Laboratory data

As measured, TiH1.75 is found to have a formation enthalpy of -132 kJ/mol.